Reported measurements

By experiment, one obtains for UPd2In (Fm-3m, MnCu2Al type) a Néel temperature of 20 K.
Measurements on NiO (Fm-3m, NaCl type) yield a Néel temperature of 507 K.
Measurements on DyB2C2 (tetragonal) yield a Néel temperature of 15.3 K.
Measurements on LaTiO3 (perovskite, approximate) yield a Néel temperature of 140 K.
Measurements on CaFe2O4 yield a Néel temperature of 200 K.
Measurements on CeCuSb2 yield a Néel temperature of 6.9 K.
Measurements on BaFe2As2 yield a Néel temperature of 141 K.
Measurements on O2 (solid) yield a Néel temperature of 24 K.